PrOs₄P₁₂ has no band gap: it is a metal.

OsSi₂ exhibits a band gap of 1.4 eV.

The band gap of OsBe₂ is 0 eV, as it is metallic.

What is the band gap of YOs₃B₂? It has none, as it is a metal.

What is the band gap of LaOs₂? It has none, as it is a metal.

PrOs₄As₁₂ has no band gap: it is a metal.